Experimental results

Task: give the experimental result for MgCO3 (R-3c, magnesite, calculated from unit cell).
Answer: density 3.01 g/cm³

Task: give the experimental result for U (orthorhombic, 293 K).
Answer: density 18.97 g/cm³

Q: What density has been measured for Ce (293 K)?
A: 6.68 g/cm³.

Q: What density has been measured for UAl6Fe6 (I4/mmm, ThMn12 type)?
A: 6.56 g/cm³.

Task: give the experimental result for CaS.
Answer: density 2.6 g/cm³

Task: give the experimental result for ZrB12 (Fm-3m, powder, UB12 type, X-ray density).
Answer: density 3.611 g/cm³

Task: give the experimental result for Ba2Mg2Fe12O22 (Y-type hexaferrite).
Answer: density 5.14 g/cm³

Q: What density has been measured for (NH4)4Mn9B2(OH)2(HPO4)4(PO4)6 (C2/c, X-ray density)?
A: 2.971 g/cm³.